Measured properties

Task: give the experimental result for Mo5Si3 (I4/mcm, D8m, W5Si3 type).
Answer: melting point 2190 °C

Q: What melting point has been measured for Ho2O3 (cubic)?
A: 2330 °C.

Task: give the experimental result for YNi (orthorhombic, congruent).
Answer: melting point 1070 °C

Q: What melting point has been measured for K7U6F31 (congruent)?
A: 789 °C.

Task: give the experimental result for TiSi2 (congruent).
Answer: melting point 1500 °C

Q: What melting point has been measured for CdGa3NdSe7 (tetragonal)?
A: 972 °C.

Q: What melting point has been measured for Sn3P2S8 (incongruent)?
A: 707 °C.

Task: give the experimental result for CoSb3 (Im-3, skutterudite, incongruent, peritectic decomposition temperature).
Answer: melting point 873 °C

Q: What melting point has been measured for CsSc3(SO4)5 (incongruent, peritectic)?
A: 832 °C.

Q: What melting point has been measured for CaMoO4?
A: 1450 °C.

Task: give the experimental result for CaCl2.
Answer: melting point 772 °C

Task: give the experimental result for Ti0.65V0.35 (bcc, congruent minimum of solid solution).
Answer: melting point 1604 °C

Task: give the experimental result for ZrI4 (sublimes at 1 atm, melts under pressure).
Answer: melting point 499 °C

Q: What melting point has been measured for POCl2(NCS)?
A: -55 °C.

Q: What melting point has been measured for HfCl4 (sublimes at 317 C)?
A: 432 °C.

Q: What melting point has been measured for WO3?
A: 1490 °C.